{"formula": "YF3 (298 K)", "source": "lab-measured", "formation enthalpy [kJ/mol]": -1718.4}
{"formula": "HIO3 (298 K)", "source": "lab-measured", "formation enthalpy [kJ/mol]": -230.1}